As measured, Al2O3 (corundum, 293 K) is found to have an elastic constant C11 of 497 GPa.
As measured, Mg2Ca (P63/mmc) is found to have an elastic constant C11 of 61.2 GPa.
As measured, Mg1.84Fe0.16SiO4 (olivine, 298 K) is found to have an elastic constant C11 of 324 GPa.
Ni (fcc) was studied experimentally, and its elastic constant C11 equals 246.5 GPa.
As measured, MgO(Al2O3)2.6 (spinel, 298 K) is found to have an elastic constant C11 of 298.6 GPa.
As measured, Fe (cubic, 298 K) is found to have an elastic constant C11 of 237 GPa.
As measured, BAs (cubic, 298 K) is found to have an elastic constant C11 of 285 GPa.
As measured, Al is found to have an elastic constant C11 of 106.6 GPa.
As measured, TeO2 (tetragonal, 298 K) is found to have an elastic constant C11 of 55.7 GPa.
As measured, V (Im-3m, bcc, 298 K) is found to have an elastic constant C11 of 228.7 GPa.
As measured, Ba3B6O12 (β, 298 K) is found to have an elastic constant C11 of 123.8 GPa.
Zn (P63/mmc, hcp) was studied experimentally, and its elastic constant C11 equals 164 GPa.